{"formula": "MnNiGe (Pnma, TiNiSi type, approximate literature value, for Mn, 80 K)", "source": "measured", "ordered moment [μB]": 2.86}
{"formula": "Yb2O2Se (P-3m1, for Yb, 1.5 K)", "source": "measured", "ordered moment [μB]": 1.6}
{"formula": "CrCl2 (Pnnm, for Cr, 4.2 K)", "source": "measured", "ordered moment [μB]": 3.68}
{"formula": "Er0.85Th0.15 (P63/mmc, hcp, c-axis ferromagnet, normal component disordered, for Er, along c)", "source": "measured", "ordered moment [μB]": 7.8}
{"formula": "NdNi2B2C (for Nd, along a, 1.5 K)", "source": "measured", "ordered moment [μB]": 2.1}
{"formula": "Er0.8Dy0.2 (c-axis component of cone, average per rare-earth atom, along c, 4.2 K)", "source": "measured", "ordered moment [μB]": 7.1}
{"formula": "Er2Fe3Si5 (P4/mnc, Sc2Fe3Si5 type, for Er, 1.83 K)", "source": "measured", "ordered moment [μB]": 8.2}
{"formula": "Fe3Si (DO3, B site, for Fe)", "source": "measured", "ordered moment [μB]": 2.3}
{"formula": "Mn3Si (DO3, B site, for Mn)", "source": "measured", "ordered moment [μB]": 1.7}
{"formula": "La(Fe0.91Al0.09)13 (Fm-3c, NaZn13 type, FeII site, for Fe)", "source": "measured", "ordered moment [μB]": 2.14}
{"formula": "YBa2Cu3O6.1 (plane Cu2 site, saturation value, for Cu, in the basal plane)", "source": "measured", "ordered moment [μB]": 0.55}
{"formula": "Nd3Co3Ni10B2 (1a site, for Nd, 100 K)", "source": "measured", "ordered moment [μB]": 1.2}
{"formula": "La2CuO4 (Cmce, orthorhombic, approximate maximum over oxygen content, slightly oxygen-deficient, for Cu)", "source": "measured", "ordered moment [μB]": 0.5}
{"formula": "NiS (B8, for Ni, 0 K)", "source": "measured", "ordered moment [μB]": 1.5}
{"formula": "La0.992Mn0.992O3 (Pnma, orthorhombic perovskite, total of ferromagnetic and antiferromagnetic components, for Mn)", "source": "measured", "ordered moment [μB]": 2.92}
{"formula": "Gd (for Gd, 4.2 K)", "source": "measured", "ordered moment [μB]": 7}